Experimental results

## YFeO3 (n-type)
Measured results
band gap: 2.6 eV

## AlP (indirect, 0 K)
Measured results
band gap: 2.5 eV

## TiS2 (approximate, degenerate semiconductor)
Measured results
band gap: 0.2 eV

## Cs3Sb (cubic, p-type photocathode)
Measured results
band gap: 1.6 eV

## Cs4GeP4Se12 (orthorhombic)
Measured results
band gap: 2.0 eV

## La4CaTi5O17 (powder)
Measured results
band gap: 3.8 eV

## ZnO (film, electrodeposited)
Measured results
band gap: 3.3 eV

## La4(Si5.2Ge2.8O18)(TeO3)4 (triclinic)
Measured results
band gap: 4.4 eV

## CdTe (F-43m, zinc blende)
Measured results
band gap: 1.6 eV

## As2S3 (amorphous)
Measured results
band gap: 2.4 eV

## Ga2O3 (C2/m, β)
Measured results
band gap: 4.6 eV

## RbPb3.5Bi11.4Se20
Measured results
band gap: 0.5 eV